Values from experiment

Ca2Mn2(OH)4B4O7(OH)2 (at 589 nm, roweite, middle principal value) was studied experimentally, and its refractive index equals 1.7.

Al23O27N5 (ceramic, at 3390 nm, γ-AlON, spinel) was studied experimentally, and its refractive index equals 1.7.

ZnFe4(SO4)6(OH)2(H2O)20 (P-1, at 589 nm, zincocopiapite, least principal value) was studied experimentally, and its refractive index equals 1.5.

As measured, NaMnPO4 (Pnma, at 589 nm, natrophilite, least principal value) is found to have a refractive index of 1.7.

As measured, CeO2 (film, at 550 nm, ion-beam-assisted deposition, unheated substrate) is found to have a refractive index of 2.4.

Ge (infrared range) was studied experimentally, and its refractive index equals 4.

Na2CO3(H2O)10 (at 589 nm, soda (natron), greatest principal value) was studied experimentally, and its refractive index equals 1.4.

Na2HAsO4(H2O)7 (at 589 nm, monoclinic, greatest principal value) was studied experimentally, and its refractive index equals 1.5.